Measured properties

| composition | saturation moment per atom [μB], lab-measured |
|---|---|
| NiCr2O4 (saturation magnetisation at low temperature) | 0.043 |
| NdFe10SiC0.5 (I41/amd, powder, BaCd11 type, 300 K) | 0.672 |
| Gd2Co10Mn4B (in 150 kOe field, 4.2 K) | 0.168 |
| Rh2CoSn (at 66 kOe, 4.2 K) | 0.61 |
| Mg1.0133Fe1.98V0.0067O4 (Fd-3m, ceramic, spinel, quenched from 900 C, 0 K) | 0.274 |
| Ba3Ni2Fe24O41 (Z-type, 0 K) | 0.351 |
| ZrZn2 (sample A, 0 K) | 0.04 |
| Er3Fe5O12 (Ia-3d, garnet, absolute saturation moment) | 0.578 |
| Fe0.945Pd0.055 | 2.19 |
| Li0.5Fe2.5O4 (inverse spinel) | 0.371 |
| Pd2MnSb (Fm-3m, L2_1 Heusler) | 1.1 |
| MnFe2O4 (spinel) | 0.693 |